Laboratory data

Experiments find that NaAlO2 (Al 2p, referenced to C 1s = 284.4 eV, for Al) has a core-level binding energy of 73.2 eV.

Experiment gives GeO2 (O 2s, for O) a core-level binding energy of 23.8 eV.

Experiments find that Rh (4p1/2, for Rh) has a core-level binding energy of 50.5 eV.

Experiment gives Gd (3p1/2, for Gd) a core-level binding energy of 1688 eV.

Experiments find that LiF (Li 1s, for Li) has a core-level binding energy of 56 eV.

Experiment gives ZnO (P63mc, powder, wurtzite, Zn 2p3/2, C 1s reference at 284.6 eV, for Zn) a core-level binding energy of 1021.4 eV.

Experiments find that ZnO (powder, 1s, lattice oxygen component, for O) has a core-level binding energy of 531 eV.

Experiment gives NiAl2O4 (O 1s, for O) a core-level binding energy of 530.6 eV.

Experiment gives Bi (4p1/2, for Bi) a core-level binding energy of 806 eV.

Experiments find that NiO (2p3/2, main peak, lower component, for Ni) has a core-level binding energy of 853.6 eV.

Experiments find that MnSe (Se 3d, for Se) has a core-level binding energy of 54.6 eV.

Experiment gives Y (2s, for Y) a core-level binding energy of 2372.5 eV.

Experiment gives K4Mn(CN)6 (2p3/2, for Mn) a core-level binding energy of 641.4 eV.

Experiment gives Au (4f7/2, for Au) a core-level binding energy of 83.9 eV.

Experiment gives NbO2 (film, 3d3/2, in mixed niobium oxide film, for Nb) a core-level binding energy of 209.5 eV.

Experiment gives In41.81Sn4.71O53.48 (film, O 1s, tin-doped indium oxide, Ar-sputtered surface, for O) a core-level binding energy of 530 eV.